{"formula": "Fe7S8 (powder, monoclinic 4C pyrrhotite, for Fe, 298 K)", "source": "experimental", "ordered moment [μB]": 2.993}